Measured properties

composition, source, activation energy of diffusion [kcal/mol]
"InSb (F-43m, zinc blende, for Zn, 673 to 785 K)", measured, 19.8
"Fe (γ, 3.0 at% C, for C, 1023 to 1573 K)", measured, 33.3
"Pr (polycrystal, α, for Fe)", measured, 9.4
"Fe (polycrystal, α, for Cr, 1073 to 1153 K)", measured, 59.9
"V (polycrystal, for N, 408 to 553 K)", measured, 34.06
"Cr (for Cr, 1373 to 2093 K)", measured, 104
"SiO2 (amorphous, for Ar, 943 to 1173 K)", measured, 28.7
"Cr0.84Fe0.16 (for Cr, 1313 to 1523 K)", measured, 64.2
"Fe2SiO4 (Fe-Mg interdiffusion, oxygen fugacity 1e-12, for Mg, along c, 1398 to 1473 K)", measured, 58.8
"Al (chemical diffusion, dilute, for Li, 690 to 870 K)", measured, 33.3
"Sn (tetragonal, for Ag, along c)", measured, 12.3
"U (γ, chemical diffusion, for Fe, 1063 to 1273 K)", measured, 32
"Be (polycrystal, for Ce, 1223 to 1513 K)", measured, 72.5
"Nb0.54U0.46 (γ, chemical interdiffusion, for Nb, 1423 to 1673 K)", measured, 68
"Cu (polycrystal, for Zn, 1073 to 1313 K)", measured, 45.1
"Ni (polycrystal, for Ni)", measured, 63.8